Measured properties

- Fe (α, 0.1 at% N, for N, 283 to 873 K): diffusion prefactor D0 (measured) 0.0066 cm²/s